Reported measurements

Al (573 K) by measurement -> linear thermal expansion coefficient 25 10⁻⁶/K
GdBaCo2O5 (double perovskite, oxygen content 5+delta, 373 to 973 K) by measurement -> linear thermal expansion coefficient 16 10⁻⁶/K
MgAl2O4 (ceramic, spinel, commercial ceramic, nominal composition, density 3.3 g/cm3, 313 to 673 K) by measurement -> linear thermal expansion coefficient 8.1 10⁻⁶/K
LiAlSi3O8 (polycrystal, 293 to 673 K) by measurement -> linear thermal expansion coefficient 0 10⁻⁶/K
SrO (Fm-3m, rock salt, 293 to 593 K) by measurement -> linear thermal expansion coefficient 14 10⁻⁶/K
CdTe (100 K) by measurement -> linear thermal expansion coefficient 2.6 10⁻⁶/K
Fe (α, 293 to 373 K) by measurement -> linear thermal expansion coefficient 12 10⁻⁶/K
Ni (773 K) by measurement -> linear thermal expansion coefficient 17 10⁻⁶/K